Values from experiment

By experiment, one obtains for Si (charge transition (0/+), for divacancy) a defect level above the valence band of 0.2 eV.
Measurements on SiC (P63mc, 4H, deep donor, (+/0) level, p-type, electron-irradiated, for C vacancy) yield a defect level above the valence band of 1.47 eV.
Measurements on InP (film, hole trap, Mn-doped p-type, OMVPE-grown, for Mn) yield a defect level above the valence band of 0.25 eV.
Measurements on Si (donor, for substitutional Cu-interstitial Cu pair) yield a defect level above the valence band of 0.09 eV.
By experiment, one obtains for InSb (acceptor, lower of two levels, for Cu) a defect level above the valence band of 0.023 eV.
Measurements on Si (labelled D (electron trap), implanted impurity, for Ta) yield a defect level above the valence band of 0.4 eV.
Measurements on Si (for Si vacancy) yield a defect level above the valence band of 0.13 eV.
Measurements on SiC (P63mc, 6H, acceptor, one of several levels listed, for Al) yield a defect level above the valence band of 0.239 eV.